{"formula": "U", "source": "experimental", "elastic constant C23 [GPa]": 108}
{"formula": "Mg1.82Fe0.18SiO4 (olivine, 298 K)", "source": "experimental", "elastic constant C23 [GPa]": 78.5}
{"formula": "BaSO4 (barite, 298 K)", "source": "experimental", "elastic constant C23 [GPa]": 35.6}
{"formula": "Al2SiO5 (andalusite, 298 K)", "source": "experimental", "elastic constant C23 [GPa]": 81}
{"formula": "Fe2SiO4 (fayalite, 300 K)", "source": "experimental", "elastic constant C23 [GPa]": 94.5}
{"formula": "Ga", "source": "experimental", "elastic constant C23 [GPa]": 28.04}
{"formula": "Al2SiO4F2 (topaz)", "source": "experimental", "elastic constant C23 [GPa]": 88}